Reported measurements

- Al (adiabatic modulus, isothermal pressure derivative, 148 K): pressure derivative of the bulk modulus (experimental) 4.788
- Cu: pressure derivative of the bulk modulus (experimental) 4.9
- CoSb3 (Im-3, skutterudite): pressure derivative of the bulk modulus (experimental) 6
- Pu (alpha, 298 K): pressure derivative of the bulk modulus (experimental) 10.5
- TeO2 (powder, paratellurite): pressure derivative of the bulk modulus (experimental) 5.8
- CaO (298 K): pressure derivative of the bulk modulus (experimental) 4.2
- Ti2GaN (hexagonal, fit to compression data up to about 50 GPa): pressure derivative of the bulk modulus (experimental) 3.5
- CrF3: pressure derivative of the bulk modulus (experimental) 10.1
- Mg2SiO4 (Pnma, forsterite, adiabatic modulus, at about the Debye temperature): pressure derivative of the bulk modulus (experimental) 5
- Ti (P63/mmc, α): pressure derivative of the bulk modulus (experimental) 3.9
- LiI (Fm-3m, NaCl structure, isothermal, dB_T/dP, 298 K): pressure derivative of the bulk modulus (experimental) 6.15
- K (295 K): pressure derivative of the bulk modulus (experimental) 3.85
- Mg0.8Fe0.2SiO3 (Pbca, orthopyroxene, adiabatic modulus): pressure derivative of the bulk modulus (experimental) 9.6
- HgO: pressure derivative of the bulk modulus (experimental) 7
- Nb (isothermal): pressure derivative of the bulk modulus (experimental) 4.08
- MgO (Fm-3m, rock salt, isothermal modulus, 298 K): pressure derivative of the bulk modulus (experimental) 4.18